Measured properties

- LiNbO3 (from extensional vibration mode, 298 K): piezoelectric coefficient d15 (measured) 74 pC/N
- PbZr0.52Ti0.48O3 (bulk): piezoelectric coefficient d15 (measured) 494 pC/N